{"formula": "CrCl3(H2O)6 ([Cr(H2O)4Cl2]Cl·2H2O isomer)", "source": "measured", "monoclinic angle β [°]": 94.1}
{"formula": "VO(H2PO4)2(H2O)", "source": "measured", "monoclinic angle β [°]": 121.83}
{"formula": "Sm2O3 (monoclinic B-type)", "source": "measured", "monoclinic angle β [°]": 99.97}
{"formula": "Pd9Te4 (monoclinic)", "source": "measured", "monoclinic angle β [°]": 91.97}
{"formula": "MnZn13 (ξ, monoclinic)", "source": "measured", "monoclinic angle β [°]": 127.78}